Values from experiment

TbN | measured | Curie temperature 40 K
Sr3YCo4O10.5 (weak ferromagnetism) | measured | Curie temperature 340 K